Experimental results

(Ca8.40Sr1.61)(AsO4)2.58(PO4)3.42F0.69(OH)1.31 (apatite, monoclinic, unique axis c) by measurement -> unit cell a = 9.594 Å, b = 9.597 Å, c = 6.975 Å
Bi2S3 (Sb2S3 type, Pmcn setting) by measurement -> unit cell a = 3.981 Å, b = 11.147 Å, c = 11.305 Å
Fe2TiO5 (pseudobrookite) by measurement -> unit cell a = 9.77 Å, b = 9.95 Å, c = 3.72 Å
SrTiO3 (cP5) by measurement -> unit cell a = 3.91 Å
VO2 (P42/nmc, A, tetragonal) by measurement -> unit cell a = 8.44 Å, c = 7.68 Å
Fe (α (bcc)) by measurement -> unit cell a = 2.86 Å
Pb3(PO4)2 by measurement -> unit cell a = 13.808 Å, b = 5.688 Å, c = 9.431 Å
Fe3S4 (Fd-3m, spinel) by measurement -> unit cell a = 9.84 Å
LaVO3 (pseudocubic doubled cell, Z = 8, 293 K) by measurement -> unit cell a = 7.846 Å
Fe3(SO4)4(H2O)22 (bilinite) by measurement -> unit cell a = 6.208 Å, b = 24.333 Å, c = 21.255 Å
Fe5HO8(H2O)4 (ferrihydrite) by measurement -> unit cell a = 2.955 Å, c = 9.37 Å
HoMnO3 (GdFeO3 type, Pbnm setting) by measurement -> unit cell a = 5.256 Å, b = 5.833 Å, c = 7.36 Å
W2C (hexagonal L'3 type) by measurement -> unit cell a = 2.98 Å, c = 4.71 Å
S4N4H4 (orthorhombic) by measurement -> unit cell a = 8.01 Å, b = 12.2 Å, c = 6.727 Å
Sn2Fe (I4/mcm, C16 type) by measurement -> unit cell a = 6.53 Å, c = 5.32 Å
SrBPO5 (hexagonal, cell with doubled c axis) by measurement -> unit cell c = 13.657 Å
Na2CO3 (β, 658 K) by measurement -> unit cell a = 9.005 Å, b = 5.253 Å, c = 6.29 Å
RuSr2SmCu2O8 (P4/mbm, oxygen-deficient) by measurement -> unit cell c = 11.56 Å
Y3Ni0.50Fe4.00Si0.50O12 (Ia-3d, garnet) by measurement -> unit cell a = 12.335 Å
NiFe2O4 (Fd-3m, inverse spinel) by measurement -> unit cell a = 8.33 Å
SmH2 (fcc) by measurement -> unit cell a = 5.363 Å
Ag0.7155Cd0.2845 (299 K) by measurement -> unit cell a = 4.151 Å
SiC (51R) by measurement -> unit cell a = 3.073 Å, c = 128.18 Å
Ba3NaSi2B7O16(OH)4 (garrelsite) by measurement -> unit cell a = 14.65 Å, b = 8.48 Å, c = 13.46 Å